Reported measurements

## Fe (373 K)
Lab-measured results
thermal conductivity: 68.07 W/(m K)

## Tb
Lab-measured results
thermal conductivity: 8.8 W/(m K)

## KBr (298 K)
Lab-measured results
thermal conductivity: 3.64 W/(m K)

## KNO3 (polycrystal, pressed at 8000 atm, 83 K)
Lab-measured results
thermal conductivity: 1.7 W/(m K)

## Si (amorphous, film, LPCVD 520 C, 200 nm thick, 300 K)
Lab-measured results
thermal conductivity: 2.2 W/(m K)

## Cu (approximate value)
Lab-measured results
thermal conductivity: 390 W/(m K)

## Mg2SiO4 (forsterite, 0% porosity, 673 K)
Lab-measured results
thermal conductivity: 3.3 W/(m K)

## BeO (0 pores, 373 K)
Lab-measured results
thermal conductivity: 218 W/(m K)